In the laboratory, SrTiO3 (film, rf sputtered on silicon) shows a static permittivity of 300.